[experimental] Cu0.030Au0.970 (alloy, composition converted from wt%, 100 K): resistivity = 2 μΩ cm